Reported measurements

Tb1.98Y1.02Fe5O12 (Ia-3d, garnet) | measured | magnetic order ferrimagnetic